Values from experiment

According to lab measurements, CrB (orthorhombic) has a formation enthalpy of -75 kJ/mol.
According to lab measurements, CrI2 (298 K) has a formation enthalpy of -158 kJ/mol.
According to lab measurements, Ge3N4 (298 K) has a formation enthalpy of -62 kJ/mol.
In the laboratory, FeCO3 shows a formation enthalpy of -738 kJ/mol.
In the laboratory, LaNi5 (P6/mmm, CaCu5 type, 298 K) shows a formation enthalpy of -159 kJ/mol.
According to lab measurements, HfO0.255 (298 K) has a formation enthalpy of -153 kJ/mol.
In the laboratory, W2C (hexagonal, 298 K) shows a formation enthalpy of -26 kJ/mol.
In the laboratory, CaMgSi2O6 (C2/c, diopside, 298 K) shows a formation enthalpy of -3200 kJ/mol.
According to lab measurements, MnO (298 K) has a formation enthalpy of -385 kJ/mol.
In the laboratory, MoS2 (P63/mmc, molybdenite, C7, 298.15 K) shows a formation enthalpy of -276 kJ/mol.
According to lab measurements, TiN (298 K) has a formation enthalpy of -334 kJ/mol.
According to lab measurements, Al2O3 has a formation enthalpy of -1680 kJ/mol.
In the laboratory, Li3N (298 K) shows a formation enthalpy of -165 kJ/mol.
According to lab measurements, CaCO3 (polymorph not named, listed separately from calcite, 298 K) has a formation enthalpy of -1210 kJ/mol.
According to lab measurements, NaClO2 (298 K) has a formation enthalpy of -307 kJ/mol.
According to lab measurements, ScN (cubic, 298 K) has a formation enthalpy of -314 kJ/mol.
According to lab measurements, KAlSi3O8 (microcline, 298.15 K) has a formation enthalpy of -3970 kJ/mol.
According to lab measurements, Tl2S (298 K) has a formation enthalpy of -97 kJ/mol.
According to lab measurements, KMnO4 (orthorhombic) has a formation enthalpy of -829 kJ/mol.
In the laboratory, Al2Si2O5(OH)4 (halloysite, 298.15 K) shows a formation enthalpy of -4100 kJ/mol.
According to lab measurements, CoS2 (cattierite, 298 K) has a formation enthalpy of -140 kJ/mol.
According to lab measurements, H0.47VO2.33 (298 K) has a formation enthalpy of -785 kJ/mol.
According to lab measurements, K2SnBr6 (298 K) has a formation enthalpy of -1220 kJ/mol.
In the laboratory, NiO (298 K) shows a formation enthalpy of -250 kJ/mol.